## ZnSe (film, direct, sputtered at 80 W, 170 nm thick, optical absorption Tauc plot)
Lab-measured results
optical gap: 2.59 eV